Reported measurements

[measured] YBa2Cu3O6.5 (orthorhombic): superconducting temperature = 50 K
[measured] YBa2Cu3O7 (film, zero resistance, 1 um film on SrTiO3 (100), annealed at 900 C): superconducting temperature = 91 K